Laboratory data

- LiNbO3 (Z-cut, standard crystal axes): piezoelectric coefficient e16 (lab-measured) -2.53 C/m²